Laboratory data

composition, source, refractive index
"LiF (mid-range infrared, rounded)", experimental, 1.4
"LaBO3 (at 589 nm, middle principal value)", experimental, 1.9
"(NH4)2Zn(SO4)2(H2O)6 (at 589 nm, Tutton's salt, least principal value)", experimental, 1.5
"Al2SiO4F2 (Pnma, topaz, red light, natural Schneckenstein crystal, middle principal value)", experimental, 1.6
"LiTaO3 (at 600 nm, along c)", experimental, 2.2
"Al2O3 (at 589 nm, hexagonal, along c)", experimental, 1.8
"CaMgAl(PO4)2(OH)(H2O)4 (Pbca, at 589 nm, overite, least principal value)", experimental, 1.6
"Tl2Mn(SO4)2(H2O)6 (at 589 nm, middle principal value)", experimental, 1.6
"HfOCl2(H2O)8 (at 589 nm, middle principal value)", experimental, 1.6
"NaAl2Si3AlO10(OH)2 (at 589 nm, paragonite, least principal value)", experimental, 1.6
"Mg4Al2(OH)12CO3(H2O)3 (at 589 nm, middle principal value)", experimental, 1.5
"Ge30Se70 (amorphous, at 1550 nm, bulk glass)", experimental, 2.4
"ZrSiO4 (I41/amd, at 589 nm, zircon, high to medium type, along c)", experimental, 2
"Fe2TiO5 (Cmcm, at 671 nm, pseudobrookite, middle principal value)", experimental, 2.4
"FeO(OH) (at 589 nm, goethite, least principal value)", experimental, 2.3
"NiSO4(H2O)6 (at 589.3 nm, 297 K)", experimental, 1.5
"PbCl2 (at 546.1 nm, greatest principal value)", experimental, 2.3
"CaMn(CO3)2 (R-3, at 589 nm, kutnahorite, along c)", experimental, 1.5
"(NH4)2Co(SO4)2(H2O)6 (at 671 nm, greatest principal value)", experimental, 1.5
CdTe (at 4000 nm), experimental, 2.7
Cr (at 361 nm), experimental, 1.5
"MgSO3(H2O)6 (at 589 nm, hexagonal, greatest principal value)", experimental, 1.5
"C (film, at 633 nm, diamond-like carbon film, ion-beam deposited from C+ at 600 eV)", experimental, 2.4
"Mg5.11Fe1.89Si8O22F2 (at 589 nm, cummingtonite, monoclinic, greatest principal value)", experimental, 1.6